Task: give the experimental result for Bi2Sr2Ca0.8Na0.2Cu2O8 (ceramic, 2212, nominal composition, oxygen content not determined).
Answer: unit cell a = 5.432 Å, b = 5.405 Å, c = 30.87 Å

Q: What unit cell has been measured for Ni76.65Al23.15B0.20 (Pm-3m, powder, L1_2, annealed, 298 K)?
A: a = 3.573 Å.

Q: What unit cell has been measured for AmBr3 (PuBr3 type)?
A: a = 4.064 Å, b = 12.661 Å, c = 9.144 Å.

Q: What unit cell has been measured for TaTe2 (NbTe2 type, monoclinic, 298 K)?
A: a = 19.31 Å, b = 3.651 Å, c = 9.377 Å.